{"formula": "Si (for Ti, 1058 K)", "source": "experimental", "diffusion coefficient [cm²/s]": 4.3e-11}
{"formula": "AgBr (0-0.1 mol% Cd, for Cd, 672 K)", "source": "experimental", "diffusion coefficient [cm²/s]": 8.3e-08}
{"formula": "LiMn2O4 (spinel, chemical diffusion, partly delithiated electrode at 4.05 V, for Li)", "source": "experimental", "diffusion coefficient [cm²/s]": 2.7e-11}
{"formula": "Pu (polycrystal, δ, for Ag, 695 K)", "source": "experimental", "diffusion coefficient [cm²/s]": 1.08e-10}
{"formula": "Cu (lattice diffusion, measured during electromigration; temperature corrected using known D(T), for Ag, 1062 K)", "source": "experimental", "diffusion coefficient [cm²/s]": 2.1e-10}
{"formula": "Fe (for N, 293 K)", "source": "experimental", "diffusion coefficient [cm²/s]": 9e-17}
{"formula": "Cu2O (oxygen pressure 2e-5 atm, for O, 1175 K)", "source": "experimental", "diffusion coefficient [cm²/s]": 4.9e-12}
{"formula": "Xe (solid, solid at melting point, for Xe, 161.4 K)", "source": "experimental", "diffusion coefficient [cm²/s]": 6.8e-10}
{"formula": "Ag (polycrystal, self-diffusion, 110Ag tracer, zero applied pressure, for Ag, 1173 K)", "source": "experimental", "diffusion coefficient [cm²/s]": 2.5e-09}
{"formula": "CdTe (slow (substitutional) component, Te-saturated, for Li, 300 K)", "source": "experimental", "diffusion coefficient [cm²/s]": 1.5e-11}
{"formula": "Si (some tabulated values extrapolated from lower temperatures, for Sn, 1473 K)", "source": "experimental", "diffusion coefficient [cm²/s]": 1e-13}
{"formula": "Cu (for Ni, 1223 K)", "source": "experimental", "diffusion coefficient [cm²/s]": 2.1e-10}
{"formula": "Cu (for Cu, 1133 K)", "source": "experimental", "diffusion coefficient [cm²/s]": 1.65e-10}
{"formula": "Al2O3 (polycrystal, 0.05 cation% Ti, oxygen fugacity about 1e5 Pa, for Al, 1623 K)", "source": "experimental", "diffusion coefficient [cm²/s]": 1.2e-12}
{"formula": "SiC (effective, fast branch, for B, 2073 K)", "source": "experimental", "diffusion coefficient [cm²/s]": 2e-12}
{"formula": "Cu0.88Zn0.12 (α, partial (intrinsic) coefficient from interdiffusion with markers, for Cu, 1128 K)", "source": "experimental", "diffusion coefficient [cm²/s]": 4.9e-10}